## HgS (cinnabar type, shortest of three distinct Hg-X distances, for Hg-S)
Lab-measured results
bond length: 2.36 Å

## Nd2(SO4)3(H2O)8 (to O(6), one of eight Nd-O, for Nd-O)
Lab-measured results
bond length: 2.382 Å

## Sm2O3 (B-type monoclinic, mean over prism oxygens, excluding longer capping Sm-O, for Sm-O)
Lab-measured results
bond length: 2.39 Å

## Dy2(SO4)3(H2O)8 (to O(5), one of eight Dy-O, for Dy-O)
Lab-measured results
bond length: 2.312 Å

## YOF (R-3m, powder, rhombohedral, shortest Y-O, for Y-O)
Lab-measured results
bond length: 2.24 Å

## NiZr2 (I4/mcm, CuAl2 type (C16), extrapolated to 0 K, for Ni-Zr, 0 K)
Lab-measured results
bond length: 2.761 Å

## NbCl4 (short metal-metal pair distance in paired chain, for Nb-Nb)
Lab-measured results
bond length: 3.06 Å

## TmAs (Fm-3m, NaCl type (B1), for Tm-As)
Lab-measured results
bond length: 2.86 Å

## Na (for Na-Na)
Lab-measured results
bond length: 3.708 Å

## K2SnCl6 (for K-Cl)
Lab-measured results
bond length: 3.52 Å

## K2PbNi(NO2)6 (Fm-3, cubic, for N-O)
Lab-measured results
bond length: 1.245 Å

## Ca(BO2)2 (Pbcn, middle of three B-O distances, for B-O)
Lab-measured results
bond length: 1.3856 Å

## LuMnO3 (shortest of several Mn-O distances, for Mn-O)
Lab-measured results
bond length: 1.84 Å

## TiO2 (Pbca, brookite, Ti-O(IIc) bond, for Ti-O, 698 K)
Lab-measured results
bond length: 1.93 Å

## Ba1.14Mo8O16 (triclinic, Mo(2)-O(4), regular clusters, for Mo-O)
Lab-measured results
bond length: 2.128 Å

## W2B5 (W2B5 type (hP14), for W-B)
Lab-measured results
bond length: 2.31 Å

## Cu2Se (Fm-3m, anti-fluorite, for Cu-Se)
Lab-measured results
bond length: 2.529 Å

## CuCl (F-43m, zincblende, for Cu-Cl)
Lab-measured results
bond length: 2.36 Å

## Co(OH)Br (Pbca, beta-Zn(OH)Cl type, shortest of three Co-OH distances, for Co-O)
Lab-measured results
bond length: 2.08 Å

## Gd12Br17C6 (for C-C)
Lab-measured results
bond length: 1.45 Å

## MnP4 (triclinic 2-layer (2L), metal-metal pair distance, for Mn-Mn)
Lab-measured results
bond length: 2.936 Å

## S (P21/c, β, monoclinic, mean, disordered S8 rings, for S-S)
Lab-measured results
bond length: 2.039 Å

## MgS (six-coordinate structure, for Mg-S)
Lab-measured results
bond length: 2.6 Å

## Rb(VO)(PO4) (P212121, short apical bond of VO5 square pyramid, for V-O)
Lab-measured results
bond length: 1.579 Å